Experimental results

| compound | exciton binding energy [eV], lab-measured |
|---|---|
| ZnSe | 0.018 |